{"formula": "ZnS (for Zn)", "source": "lab-measured", "vacancy migration energy [eV]": 1}
{"formula": "RbN3 (for Rb, along c)", "source": "lab-measured", "vacancy migration energy [eV]": 0.8}